Measured properties

composition, source, refractive index
"Pb4(UO2)8(PO4)6O3(H2O)12 (dewindtite, middle principal value)", experimental, 1.763
"C (Fd-3m, at 620 nm, diamond)", experimental, 2.415
"MgCrO4(H2O)7 (at 589 nm, greatest principal value)", experimental, 1.568
"NaB3O5(H2O)2 (C2/c, at 589 nm, ameghinite, least principal value)", experimental, 1.429
Mg (at 488 nm), experimental, 0.28
"Ca2F2CO3 (at 589 nm, brenkite, least principal value)", experimental, 1.525
"LiGaO2 (at 1600 nm, least principal value)", experimental, 1.707
"MgF2 (P42/mnm, at 1083 nm, sellaite, in the basal plane, 292.65 K)", experimental, 1.3731
"TiO2 (P42/mnm, powder, rutile, pigment average, visible)", experimental, 2.76
"LiNbO3 (at 1150 nm, in the basal plane)", experimental, 2.229
"LiAlSi2O6 (at 589 nm, high-temperature tetragonal spodumene, in the basal plane)", experimental, 1.519
NaCl (nominal over transparency range), experimental, 1.53
"CdS (at 1000 nm, hexagonal, in the basal plane, 298 K)", experimental, 2.334
"Se (at 1150 nm, trigonal, class 32, along c)", experimental, 3.573
"Ca2Mn2(Si4O11(OH)2)(OH)2(H2O)2 (at 589 nm, ruizite, middle principal value)", experimental, 1.715
KNbO3, experimental, 2.23
"SrSO4 (at 589 nm, celestite, greatest principal value)", experimental, 1.6325
"AlO(OH) (at 589 nm, boehmite, single value)", experimental, 1.65
"Ca(NH4)2(PO3OH)2(H2O) (at 589 nm, mundrabillaite, synthetic, middle principal value)", experimental, 1.542
"SrF2 (film, at 550 nm)", experimental, 1.45
"CsBH4 (at 589 nm, cubic)", experimental, 1.498
"As2S3 (amorphous, at 10000 nm, 298 K)", experimental, 2.3815
"TiO2 (film, at 530 nm, evaporated from Ti3O5, substrate 300 C)", experimental, 2.36
"CaAl3(PO4)2(OH)5(H2O) (R-3m, at 589 nm, crandallite, fibrous natural mineral, along c)", experimental, 1.623